Experimental results

NaNO3 (soda niter) was studied experimentally, and its formation enthalpy equals -112 kcal/mol. As measured, As (γ, yellow, cubic, relative to gray alpha As, 298 K) is found to have a formation enthalpy of 3.5 kcal/mol. SrI2 (298 K) was studied experimentally, and its formation enthalpy equals -136 kcal/mol. As measured, Ca2MgSi2O7 (akermanite, 298 K) is found to have a formation enthalpy of -926 kcal/mol. As measured, UN (298 K) is found to have a formation enthalpy of -68 kcal/mol. As measured, SrBr2(H2O)1 (298 K) is found to have a formation enthalpy of -246 kcal/mol. As measured, Rb2O is found to have a formation enthalpy of -83 kcal/mol. As measured, UO3(H2O) (β, 298 K) is found to have a formation enthalpy of -367 kcal/mol. XeF4 (solid, 298 K) was studied experimentally, and its formation enthalpy equals -68 kcal/mol. As measured, MnSiO3 (crystalline, 298 K) is found to have a formation enthalpy of -302 kcal/mol. As measured, Cu2S (298 K) is found to have a formation enthalpy of -18 kcal/mol. As measured, UO3 (amorphous, 298 K) is found to have a formation enthalpy of -289 kcal/mol. As measured, MoO2Cl2 is found to have a formation enthalpy of -173 kcal/mol. NaAlSi3O8 (low albite, 298.15 K) was studied experimentally, and its formation enthalpy equals -940 kcal/mol. NbO2 (298 K) was studied experimentally, and its formation enthalpy equals -193 kcal/mol. RbHSO4 was studied experimentally, and its formation enthalpy equals -277 kcal/mol.